What is the band gap of LaRu4As12? It has none, as it is a metal.

Ru2Th is a metal, with no band gap.

For LaRu4P12, the band gap is zero.

For LaRu2Si2, the band gap is zero.